Researchers measured Ca10(PO4)6(OH)2 (film, hydroxyapatite, RF-sputtered (002)-textured coating under 800 nm thick on etched Ti, 2.5 mN load, nanoindentation) and found that its Young's modulus is 147 GPa.